composition, source, Néel temperature [K]
"MnS (α, bulk)", experimental, 154
Eu3O4, experimental, 6.2
Co0.63Mn0.37 (approximate), experimental, 60
LaMnO3 (A-type antiferromagnetic), experimental, 136
Fe2O3 (hematite (α)), experimental, 958
"Cr2O3 (rhombohedral, weighted mean of several measurement methods)", experimental, 307
"Pd0.32Pt0.18Mn0.50 (P4/mmm, L1_0)", experimental, 870
"YbRh2Si2 (I4/mmm, ThCr2Si2 type)", experimental, 0.07
EuTl3 (in 6.5 kOe field), experimental, 6.5
"EuRh2Si2 (I4/mmm, ThCr2Si2 type)", experimental, 23.5
"ErBa2Cu3O6.64 (powder, Er sublattice ordering)", experimental, 0.53
"Tm (P63/mmc, polycrystal, hcp, to spiral order; ferromagnetic below about 20 K)", experimental, 60
"FeOF (tetragonal, rutile-related)", experimental, 315
"Fe3Si2O5(OH)4 (greenalite, 1:1 layer silicate)", experimental, 17
YbFeO3, experimental, 625
CeB6 (quadrupolar ordering at 3.2 K above it), experimental, 2.3